Values from experiment

CaAl2Si2O8 (at 589 nm, orthorhombic anorthite, middle principal value) by measurement -> refractive index 1.58